Experiments find that KI (from single-crystal elastic constants, 120 K) has a bulk modulus of 13 GPa. Experiments find that MgGeO3 (ilmenite structure, isothermal, pressure derivative assumed 4) has a bulk modulus of 187 GPa. Experiments find that CdSnO3 has a bulk modulus of 185 GPa. Experiments find that Mg3Al2Si3O12 (pyrope, isothermal) has a bulk modulus of 175 GPa. Experiment gives ZnAl2O4 (Fd-3m, gahnite, isothermal, third-order Birch-Murnaghan, K' = 4.9) a bulk modulus of 204 GPa. Experiments find that InP (Fm-3m, NaCl, high-pressure phase, extrapolated to zero pressure) has a bulk modulus of 130 GPa. Experiments find that Ti2AlC has a bulk modulus of 144 GPa. Experiment gives SmS (semiconducting phase, below the 6.5 kbar valence transition) a bulk modulus of 48 GPa. Experiments find that NiO has a bulk modulus of 189 GPa. Experiment gives MgO (periclase, isothermal, from compression curve derived from ultrasonic data, 300 K) a bulk modulus of 160 GPa. Experiments find that Mg0.95Si0.95Al0.1O3 (perovskite, K' fixed at 4, fitted to 17-23 GPa data, 298 K) has a bulk modulus of 257 GPa. Experiments find that SiO2 (C2/c, coesite, adiabatic, Hill average from single-crystal constants, 298 K) has a bulk modulus of 114 GPa.